Values from experiment

Cu (Fm-3m, polycrystal, fcc) | experimental | pressure derivative of the bulk modulus 5.5
SnO2 (Pnnm, CaCl2 type) | experimental | pressure derivative of the bulk modulus 8
Li2S (Fm-3m, anti-CaF2 type) | experimental | pressure derivative of the bulk modulus 2.1
CaO (Pm-3m, B2, high-pressure phase, extrapolated to zero pressure, 298 K) | experimental | pressure derivative of the bulk modulus 3.5